Values from experiment

Ca0.75Na0.25Al1.75Si2.25O8 (at 589 nm, bytownite, triclinic, least principal value) by measurement -> refractive index 1.565
Na8SO4Si6Al6O24 (at 589 nm, noselite) by measurement -> refractive index 1.486
NaMnPO4 (Pnma, at 589 nm, natrophilite, middle principal value) by measurement -> refractive index 1.674
CaSiO3 (P21/c, at 589 nm, wollastonite-2M (parawollastonite), greatest principal value) by measurement -> refractive index 1.632
K2SeO4 (Pnma, at 589 nm, H1_6 type, greatest principal value) by measurement -> refractive index 1.5446
BaF2 (at 220 nm) by measurement -> refractive index 1.54
InP (at 746.9 nm, 300 K) by measurement -> refractive index 3.4829
Ge (at 1300 nm) by measurement -> refractive index 4.3
Cu2(UO2)2V2O9(H2O)10 (at 589 nm, sengierite, greatest principal value) by measurement -> refractive index 1.97
K2MnF5(H2O) (P21/m, at 486 nm, greatest principal value) by measurement -> refractive index 1.431
TiO2 (Pbca, at 671 nm, brookite, least principal value) by measurement -> refractive index 2.5408
P2O5 (at 589 nm, in the basal plane) by measurement -> refractive index 1.469